Measured properties

compound & method & unit cell \\
\hline
AgZn (P-3, powder, ζ, 50 at.% alloy) & experiment & a = 7.636 Å, c = 2.82 Å \\
IrTe2 (P-3m1, CdI2 type) & experiment & a = 3.93 Å, c = 5.393 Å \\
Mn(NSF3)4(AsF6)2 (P21/n setting) & experiment & c = 13.979 Å \\
ZrF4 (monoclinic) & experiment & a = 9.559 Å, b = 9.951 Å, c = 7.707 Å \\
H2S (Fm-3m, cubic) & experiment & a = 5.78 Å \\
K2UF6 (β2) & experiment & a = 6.54 Å, c = 4.04 Å \\
CaV4O10(H2O)5 (melanovanadite) & experiment & a = 6.36 Å, b = 18.09 Å, c = 6.276 Å \\
ErMn2 (P63/mmc, MgZn2 type (C14)) & experiment & a = 5.274 Å, c = 8.626 Å \\
CeZn5 (hexagonal) & experiment & a = 5.42 Å, c = 4.17 Å \\
NdHg3 (P63/mmc, Ni3Sn type) & experiment & a = 6.695 Å, c = 4.929 Å \\
Rb2MoO2Cl4 (Fm-3m, K2PtCl6 type) & experiment & a = 9.77 Å \\
Ca(H2PO4)2(H2O) (triclinic) & experiment & a = 5.626 Å, b = 11.889 Å, c = 6.473 Å \\
CsMnF3 (P63/mmc, hexagonal BaTiO3 type (CsMnF3 I)) & experiment & c = 15.1 Å \\
Ca3.6Na0.3K1.0Sr0.3Al9.5Si26.6O72(H2O)25.5 (heulandite) & experiment & a = 17.715 Å, b = 17.831 Å, c = 7.43 Å \\
Ba1.5V2(PO4)3 (powder, langbeinite) & experiment & a = 9.884 Å \\
BN (P63/mmc, hexagonal (h-BN)) & experiment & a = 2.5 Å, c = 6.66 Å \\
GdInAu2 (Fm-3m, Heusler type, cubic cell doubled relative to CsCl cell, 298 K) & experiment & a = 6.94 Å \\
Co3(AsO4)2(H2O)8 (erythrite) & experiment & a = 10.26 Å, b = 13.37 Å, c = 4.74 Å \\
Se (300 K) & experiment & a = 4.364 Å \\
CsCaF3 (Pm-3m, perovskite) & experiment & a = 4.552 Å \\
CeTe3 (NdTe3 type) & experiment & a = 4.398 Å \\
PbTaS2 (hexagonal) & experiment & a = 3.32 Å \\
Tc (P63/mmc, hcp, 293 K) & experiment & a = 2.74 Å, c = 4.39 Å \\
Na6(ZnPO4)6(H2O)8 (P-43n, sodalite) & experiment & a = 8.82 Å \\
Pu (polycrystal, δ' (body-centered tetragonal), high purity, 723 K) & experiment & a = 3.326 Å, c = 4.463 Å \\
Al23O27N5 (Fd-3m, cubic) & experiment & a = 7.948 Å \\
InS (orthorhombic) & experiment & a = 3.944 Å, b = 4.447 Å, c = 10.648 Å \\
Mg1.8Fe0.4Ti0.8O4 (Fd-3m, polycrystal, spinel, quenched from 900 C) & experiment & a = 8.424 Å \\
MnFeCrO4 (Fd-3m, cubic spinel, 298 K) & experiment & a = 8.481 Å \\
Ba2ZnMoO6 (Fm-3m) & experiment & a = 8.103 Å \\
Yb (Im-3m, β, bcc, phase stable above 798 C) & experiment & a = 4.44 Å \\
Na0.28WO3 (tetragonal, 298 K) & experiment & a = 12.094 Å, c = 3.748 Å \\